P (complex cubic, 293 K) | lab-measured | linear thermal expansion coefficient 125 10⁻⁶/K